Laboratory data

[experimental] W (initial heat of chemisorption, for H2): heat of adsorption = 188 kJ/mol
[experimental] Mn (film, initial heat, polycrystalline evaporated film, for CO): heat of adsorption = 326 kJ/mol